Values from experiment

By experiment, one obtains for TlClO3 (298 K) a formation enthalpy of -134 kJ/mol. By experiment, one obtains for MgI2 (P-3m1, 298 K) a formation enthalpy of -366.94 kJ/mol. Measurements on MgS (cubic, 298 K) yield a formation enthalpy of -345.6 kJ/mol. By experiment, one obtains for K2SO4 (arcanite) a formation enthalpy of -1437 kJ/mol. Measurements on K2CrO4 (298 K) yield a formation enthalpy of -1403.7 kJ/mol. Measurements on PaCl4 (I41/amd, 298 K) yield a formation enthalpy of -1045 kJ/mol. By experiment, one obtains for MgSO4 (298 K) a formation enthalpy of -1261.2 kJ/mol. By experiment, one obtains for Pb(OH)2 (orthorhombic, 298 K) a formation enthalpy of -514.6 kJ/mol. Measurements on ZrSi2 (orthorhombic) yield a formation enthalpy of -151.1 kJ/mol. Measurements on ZrC (298 K) yield a formation enthalpy of -207.1 kJ/mol. Measurements on TiO (α, 298 K) yield a formation enthalpy of -542.9 kJ/mol. By experiment, one obtains for PdCl2 (298 K) a formation enthalpy of -180 kJ/mol. Measurements on BaSO4 (baryte) yield a formation enthalpy of -1473.2 kJ/mol. By experiment, one obtains for CaSO4 (insoluble form, 298 K) a formation enthalpy of -1434.1 kJ/mol. Measurements on NiF2 (P42/mnm, 298 K) yield a formation enthalpy of -657.7 kJ/mol. By experiment, one obtains for ReSi2 (tetragonal, uncertainty 31.4 kJ/mol, 298 K) a formation enthalpy of -90.4 kJ/mol.